Measured properties

- FeCO3 (298 K): heat capacity (lab-measured) 82 J/(mol K)